Measured properties

C (graphite, freshly cleaved highly oriented pyrolytic graphite) | lab-measured | work function 4.48 eV
Cu2O (Pn-3m, cuprite, approximate value, 300 K) | lab-measured | work function 4.84 eV
Pd (Fm-3m, fcc) | lab-measured | work function 4.95 eV
Zn | lab-measured | work function 4.26 eV
W | lab-measured | work function 4.57 eV
CeO2 (apparent (Richardson) work function, uncertain by 20%) | lab-measured | work function 2.7 eV
Ho2O3 (film, coating on metal, extrapolated to 0 K from linear high-temperature fit) | lab-measured | work function 2.3 eV
Gd2O3 (effective thermionic work function at T, 1850 K) | lab-measured | work function 3.1 eV
Cd (average over several experimental determinations) | lab-measured | work function 4.1 eV
W | lab-measured | work function 4.79 eV
Pt (polycrystal, Richardson value with fitted prefactor) | lab-measured | work function 5.3 eV
U | lab-measured | work function 3.74 eV
NbN (film, MOCVD film, few at.% C and O) | lab-measured | work function 4.72 eV
AgBr | lab-measured | work function 3.9 eV
Lu2O3 (apparent, from Richardson plot) | lab-measured | work function 2.3 eV
Ce2S3 (1500 K) | lab-measured | work function 3.7 eV